Laboratory data

V48Fe12Ti30Cr10 (Im-3m, bcc, nominal composition, 1.9 wt% Laves phase present) by measurement -> unit cell a = 3.038 Å